Experimental results

- Pb6Bi2S9 (heyrovskyite): density (measured) 7.17 g/cm³
- Ce2S3 (α): density (measured) 4.95 g/cm³
- BaWO4 (tetragonal): density (measured) 6.35 g/cm³
- BaSO4 (Pnma, barite, specific gravity): density (measured) 4.5 g/cm³
- Fe2O3 (R-3c, polycrystal, hematite (α), natural crystals): density (measured) 5.264 g/cm³
- Ta3B2 (tetragonal): density (measured) 15 g/cm³
- LiF (Fm-3m, rock salt): density (measured) 2.639 g/cm³
- In2O: density (measured) 6.99 g/cm³